formula, source, thermal conductivity [W/(m K)]
HgTe (300 K), lab-measured, 1.9
"YB4 (ceramic, 300 K)", lab-measured, 29
"Si0.95Ge0.05 (polycrystal, p-type, doped, nanograined, ball-milled and hot-pressed, 298 K)", lab-measured, 5
W (589 K), lab-measured, 132
Mn (700 K), lab-measured, 11
"NaAlSi3O8 (albite, bulk average, natural mineral, from water-saturated powder)", lab-measured, 2.3
"Ni (polycrystal, commercial purity (N02200), 298 K)", lab-measured, 70.2
BeO (1273 K), lab-measured, 20.5
Ir (1100 K), lab-measured, 126.4
"YBa2Cu3O7 (melt-textured, in the basal plane, 90 K)", lab-measured, 22
Ta (300 K), lab-measured, 57.3
"Al2O3 (ceramic, 298 K)", lab-measured, 24.5